{"formula": "InN (with AlN)", "source": "experimental", "size of the valence band offset [eV]": 1.8}
{"formula": "ZnSe (with Si, Si's edge is higher)", "source": "experimental", "size of the valence band offset [eV]": 1.2}
{"formula": "ZnSe ((110) face, crystalline ZnSe deposited on hot GaAs(110), with GaAs, GaAs's edge is higher)", "source": "experimental", "size of the valence band offset [eV]": 0.96}
{"formula": "LiCoO2 (film, Li2O sputter-deposited on LiCoO2, with Li2O)", "source": "experimental", "size of the valence band offset [eV]": 1.4}
{"formula": "InN ((0001) face, wurtzite, In/Al-polar, includes polarization effects, with AlN, InN's edge is higher)", "source": "experimental", "size of the valence band offset [eV]": 0.8}
{"formula": "SiC ((0001) face, 4H, type II, 8 degree miscut substrate, with ZnO)", "source": "experimental", "size of the valence band offset [eV]": 1.6}
{"formula": "Al0.48In0.52As (with Ga0.47In0.53As, Ga0.47In0.53As's edge is higher)", "source": "experimental", "size of the valence band offset [eV]": 0.2}
{"formula": "LaAlO3 (with SrTiO3, LaAlO3's edge is higher)", "source": "experimental", "size of the valence band offset [eV]": 0.15}
{"formula": "GaAs ((100) face, intrinsic interface without Si interlayer, with AlAs)", "source": "experimental", "size of the valence band offset [eV]": 0.4}
{"formula": "HfO2 (film, with In0.53Ga0.47As, In0.53Ga0.47As's edge is higher)", "source": "experimental", "size of the valence band offset [eV]": 2.9}
{"formula": "ZnSe ((110) face, crystalline Ge on ZnSe(110), with Ge, Ge's edge is higher)", "source": "experimental", "size of the valence band offset [eV]": 1.5}
{"formula": "GaP (F-43m, zincblende, with AlP, GaP's edge is higher)", "source": "experimental", "size of the valence band offset [eV]": 0.55}
{"formula": "CdTe (with Ge, Ge's edge is higher)", "source": "experimental", "size of the valence band offset [eV]": 0.88}